Experimental results

FeAs2 | lab-measured | band gap 0.2 eV
ZnSe (F-43m, zincblende, direct, 0 K) | lab-measured | band gap 2.82 eV
Ag0.03Mn0.40Cd0.60S | lab-measured | band gap 2.59 eV
BaTiO3 | lab-measured | band gap 3.2 eV